Researchers measured GaAs (film, (001) face, 2e+17 carriers per cm³, n-type, (2x4) As-rich surface, no interfacial superstructure, with Al) and found that its Schottky barrier for electrons is 0.82 eV. When GaAs (n-type, apparent barrier, annealed at 150 C, inhomogeneous interface, with Al) is measured, the Schottky barrier for electrons is 0.74 eV. Researchers measured Si (with Pt, 300 K) and found that its Schottky barrier for electrons is 0.9 eV. Researchers measured GaP (n-type, chemically etched surface, with Au, 300 K) and found that its Schottky barrier for electrons is 1.28 eV. Researchers measured Si (n-type, doping below 1e17 cm-3, with WSi2) and found that its Schottky barrier for electrons is 0.65 eV. Researchers measured GaAs (n-type, CE surface, with Au, 300 K) and found that its Schottky barrier for electrons is 0.86 eV. Researchers measured SiC (film, 4H, n-type epilayer, average over contact area, with Ni) and found that its Schottky barrier for electrons is 1.47 eV. When Al0.15Ga0.85N (film, 1e+17 carriers per cm³, with Ni) is measured, the Schottky barrier for electrons is 1.25 eV. When GaN (as-deposited, ideality factor 1.47, with Ni) is measured, the Schottky barrier for electrons is 0.69 eV. When InP (n-type, with Au) is measured, the Schottky barrier for electrons is 0.52 eV. When GaAs (2e+17 carriers per cm³, n-type, cleaned in open air, interfacial native oxide, with Pt) is measured, the Schottky barrier for electrons is 0.79 eV. Researchers measured CuInSe2 (effective barrier height, with Au) and found that its Schottky barrier for electrons is 0.36 eV. When Si (n-type, typical value, with Ni) is measured, the Schottky barrier for electrons is 0.61 eV. When InP ((110) face, n-type, vacuum-cleaved surface, with Ag, 300 K) is measured, the Schottky barrier for electrons is 0.57 eV. Researchers measured Si (lightly doped n-type, with PtSi) and found that its Schottky barrier for electrons is 0.84 eV. Researchers measured Si ((111) face, n-type, no intentional heat treatment, interface may contain Pd2Si, with Pd) and found that its Schottky barrier for electrons is 0.75 eV. When Al2O3 (film, thermally grown AlOx, 2.5 nm, with Ag, 77 K) is measured, the Schottky barrier for electrons is 2.71 eV. When Si ((111) face, n-type Si, epitaxial hexagonal silicide, with YSi2) is measured, the Schottky barrier for electrons is 0.36 eV. When GaN (n-type, with Pd) is measured, the Schottky barrier for electrons is 0.91 eV. When ZnO ((000-1) face, N-doped ZnO, organic clean, air-exposed, ideality factor 3.5, with Au) is measured, the Schottky barrier for electrons is 0.37 eV. Researchers measured Si ((111) face, clean cleaved surface, with Al) and found that its Schottky barrier for electrons is 0.61 eV. Researchers measured Si ((111) face, (1x1) interface, laterally homogeneous, with Pb) and found that its Schottky barrier for electrons is 0.74 eV. When TiO2 (P42/mnm, rutile, n-type, in hydrogen atmosphere, with Ru) is measured, the Schottky barrier for electrons is 0 eV. Researchers measured SiO2 (amorphous, film, SiO2 electron affinity taken as 0.9 eV, with Al) and found that its Schottky barrier for electrons is 3.23 eV.